Experiments find that CdS (P63mc, wurtzite) has a hole mobility of 30 cm²/(V s).
Experiment gives GaAs (cubic, 300 K) a hole mobility of 400 cm²/(V s).
Experiments find that GaSb (1e+17 carriers per cm³, p-type, typical value, Hall, 77 K) has a hole mobility of 2500 cm²/(V s).
Experiments find that GaN (P63mc, wurtzite, Mg-doped, low hole concentration) has a hole mobility of 15 cm²/(V s).
Experiments find that BP (lightly doped, 300 K) has a hole mobility of 300 cm²/(V s).
Experiment gives GaAs (film, 7.2e+17 carriers per cm³, p-type, Si- or Ge-doped, LPE layer, Hall) a hole mobility of 240 cm²/(V s).
Experiments find that Si (film, 3.7e+16 carriers per cm³, Ga-doped p-type, LPE from In melt, cooled 0.5 C/min) has a hole mobility of 263 cm²/(V s).
Experiments find that GaAs (dopant concentration 1e18 cm-3, drift, 300 K) has a hole mobility of 160 cm²/(V s).